Task: give the experimental result for InN (P63mc, wurtzite).
Answer: zone-centre TO phonon 460 cm⁻¹

Q: What zone-centre TO phonon has been measured for EuSe (face centered cubic)?
A: 127 cm⁻¹.

Q: What zone-centre TO phonon has been measured for Cd0.8Zn0.2Te (ZnTe-like mode, 300 K)?
A: 171.73 cm⁻¹.

Task: give the experimental result for CsF (Fm-3m, film, NaCl structure, 90 K).
Answer: zone-centre TO phonon 132 cm⁻¹

Q: What zone-centre TO phonon has been measured for InN (P63mc, film, wurtzite, A1, m-plane film on LiAlO2, slight compressive stress, 298 K)?
A: 449 cm⁻¹.

Task: give the experimental result for NiO (green NiO, 298 K).
Answer: zone-centre TO phonon 400 cm⁻¹

Task: give the experimental result for AlSb.
Answer: zone-centre TO phonon 323 cm⁻¹

Q: What zone-centre TO phonon has been measured for Si (Fd-3m, diamond, unstrained, 298 K)?
A: 520.7 cm⁻¹.

Task: give the experimental result for CeO2 (Fm-3m, ceramic, fluorite, F1u mode).
Answer: zone-centre TO phonon 283 cm⁻¹

Task: give the experimental result for C (film, diamond, nitrogen-doped nanocrystalline film).
Answer: zone-centre TO phonon 1332 cm⁻¹

Q: What zone-centre TO phonon has been measured for SrF2 (Fm-3m, fluorite, infrared-active F1u mode)?
A: 217 cm⁻¹.

Q: What zone-centre TO phonon has been measured for KI (Fm-3m, film, NaCl structure, 90 K)?
A: 108 cm⁻¹.

Task: give the experimental result for RbI (300 K).
Answer: zone-centre TO phonon 74.75 cm⁻¹

Task: give the experimental result for Si (film, crystalline Si peak in PECVD film).
Answer: zone-centre TO phonon 520 cm⁻¹

Q: What zone-centre TO phonon has been measured for LiCl (Fm-3m, film, NaCl structure, 200 K)?
A: 210 cm⁻¹.

Task: give the experimental result for MnO (Fm-3m, rocksalt, 298 K).
Answer: zone-centre TO phonon 262 cm⁻¹

Task: give the experimental result for NH4Br (II, disorder-activated Raman band assigned to zone-centre TO, 256 K).
Answer: zone-centre TO phonon 154 cm⁻¹

Task: give the experimental result for AlN (P63mc, wurtzite, A1).
Answer: zone-centre TO phonon 609.6 cm⁻¹

Task: give the experimental result for LiF.
Answer: zone-centre TO phonon 307.9 cm⁻¹

Task: give the experimental result for RbI (Fm-3m, film, NaCl structure, 200 K).
Answer: zone-centre TO phonon 77 cm⁻¹

Task: give the experimental result for GaN (P63mc, film, wurtzite, A1, 400 um HVPE layer on sapphire, near the interface, 4.2 K).
Answer: zone-centre TO phonon 534 cm⁻¹

Task: give the experimental result for BaF2 (Fm-3m, fluorite).
Answer: zone-centre TO phonon 181 cm⁻¹

Q: What zone-centre TO phonon has been measured for GaN (P63mc, wurtzite, A1)?
A: 532.5 cm⁻¹.

Q: What zone-centre TO phonon has been measured for CdS?
A: 242 cm⁻¹.